Experimental results

Q: What Néel temperature has been measured for VSe (approximate)?
A: 400 K.

Task: give the experimental result for MnO (Fm-3m, NaCl type).
Answer: Néel temperature 118 K

Q: What Néel temperature has been measured for CsNiF3?
A: 2.6 K.

Task: give the experimental result for CeSb (NaCl type).
Answer: Néel temperature 16 K

Task: give the experimental result for UBi2 (tetragonal).
Answer: Néel temperature 183 K

Task: give the experimental result for Co3O4 (Fd-3m, spinel, bulk).
Answer: Néel temperature 33 K

Task: give the experimental result for CoS (P63/mmc, NiAs type).
Answer: Néel temperature 358 K

Q: What Néel temperature has been measured for Cr0.997Os0.003?
A: 359 K.

Task: give the experimental result for NiS (P63/mmc, NiAs type, first-order transition).
Answer: Néel temperature 265 K

Q: What Néel temperature has been measured for CuO (C2/c, monoclinic)?
A: 230 K.

Task: give the experimental result for YBa2Cu3O6.1 (P4/mmm).
Answer: Néel temperature 410 K

Q: What Néel temperature has been measured for FeS (troilite)?
A: 590 K.

Q: What Néel temperature has been measured for GdAu (Pm-3m, CsCl type)?
A: 31 K.

Task: give the experimental result for K2CoF4 (K2NiF4 type).
Answer: Néel temperature 108 K

Q: What Néel temperature has been measured for BiFeO3 (R3c, rhombohedrally distorted perovskite, G-type, cycloidal modulation)?
A: 643 K.

Task: give the experimental result for CeCu2Sn2.
Answer: Néel temperature 1.6 K

Task: give the experimental result for Tb0.9Ho0.1.
Answer: Néel temperature 218 K

Task: give the experimental result for CePdSn (Pnma, TiNiSi type).
Answer: Néel temperature 7.5 K

Q: What Néel temperature has been measured for Ce0.91La0.09?
A: 10 K.

Q: What Néel temperature has been measured for Yb2O2S?
A: 2.6 K.

Task: give the experimental result for Mn0.95Cu0.05.
Answer: Néel temperature 578 K

Q: What Néel temperature has been measured for Cr (Im-3m, bcc)?
A: 312 K.

Task: give the experimental result for FeTiO3 (ilmenite, almost stoichiometric natural grains in lunar rock).
Answer: Néel temperature 57 K

Q: What Néel temperature has been measured for Ho(Ir0.7Rh0.3)4B4 (P42/nmc, CeCo4B4 type)?
A: 2.6 K.

Q: What Néel temperature has been measured for CrSe (P63/mmc, NiAs type)?
A: 285 K.

Task: give the experimental result for BiFeO3 (perovskite, approximate, G-type with incommensurate spin cycloid).
Answer: Néel temperature 640 K

Task: give the experimental result for Mn3Rh (cubic).
Answer: Néel temperature 850 K

Q: What Néel temperature has been measured for MnF2?
A: 70 K.

Task: give the experimental result for Y0.15Ca0.85MnO3.
Answer: Néel temperature 111 K

Q: What Néel temperature has been measured for Ba1.2Mn8O16 (hollandite)?
A: 40 K.

Q: What Néel temperature has been measured for Sr2IrO4 (K2NiF4 type)?
A: 240 K.

Q: What Néel temperature has been measured for Er (sinusoidal collinear to paramagnet)?
A: 85 K.